composition, source, core-level binding energy [eV]
"Ga2S3 (S 2p, C 1s = 285 eV reference, for S)", lab-measured, 162.4
"PtSi (4f, for Pt)", lab-measured, 73
"Cs (4d3/2, for Cs)", lab-measured, 79
"NiSO4 (2p3/2, C 1s = 285.0 eV reference, for Ni)", lab-measured, 857.1
"Al2O3 (Al 2p, for Al)", lab-measured, 74.2
"CuO (Cu 2p3/2, for Cu)", lab-measured, 933.7
"TlFe2Se2 (4f7/2, for Tl, 100 K)", lab-measured, 118.2
"TiO2 (P42/mnm, rutile, 3p, for Ti)", lab-measured, 37.5